[experimental] Zn: linear thermal expansion coefficient = 29.1 10⁻⁶/K
[experimental] SiO2 (β-quartz, along c, 873 to 1273 K): linear thermal expansion coefficient = -3.5 10⁻⁶/K
[experimental] Ag0.9055In0.0945 (provisional evaluated values, well-annealed alloy, 500 K): linear thermal expansion coefficient = 21.9 10⁻⁶/K
[experimental] Mn (298 K): linear thermal expansion coefficient = 21.7 10⁻⁶/K
[experimental] Zr (commercially pure, grade 702): linear thermal expansion coefficient = 5.9 10⁻⁶/K
[experimental] KCl (300 K): linear thermal expansion coefficient = 36.6 10⁻⁶/K
[experimental] Zr (P63/mmc, alpha, hcp, mean value over directions): linear thermal expansion coefficient = 5.9 10⁻⁶/K
[experimental] Cu0.706Zn0.294 (polycrystal, rolled and annealed, 70/30 brass by weight, 293 to 773 K): linear thermal expansion coefficient = 20.5 10⁻⁶/K